Laboratory data

Researchers measured NiAl0.25Fe1.75O4 (spinel) and found that its saturation moment per atom is 0.19 μB.
When Co0.3Ni0.4Fe2.3O4 (10 K) is measured, the saturation moment per atom is 0.46 μB.